Experimental results

[experimental] SiO2 (quartz, ST-cut, X-propagating SAW substrate): static permittivity = 4.5
[experimental] BiFeO3 (ceramic, doped with 0.125 at.% Co): static permittivity = 70
[experimental] SiO2 (amorphous, fused quartz, microwave): static permittivity = 3.8
[experimental] Pb(Zr0.54Ti0.46)O3 (ceramic, perovskite, poled, constant stress, along poling axis, 298 K): static permittivity = 450
[experimental] BaTiO3 (orthorhombic, approximate, below 1e8 Hz, 213 to 268 K): static permittivity = 800
[experimental] NaI (at 1 kHz, 293 K): static permittivity = 7.3
[experimental] K2SO4 (orthorhombic, static (infinite wavelength), along c): static permittivity = 4.48
[experimental] Zn1.1Ti0.05Zr0.05Fe1.8O4 (α): static permittivity = 43
[experimental] SiO2 (amorphous, fused silica, zero-frequency): static permittivity = 3.8
[experimental] ZrO2 (film, approximate): static permittivity = 20
[experimental] Ba5Nb2Ta2O15 (ceramic, microwave frequency): static permittivity = 34.2
[experimental] TiO2 (P42/mnm, rutile, at 1 MHz, in the basal plane, 298 K): static permittivity = 89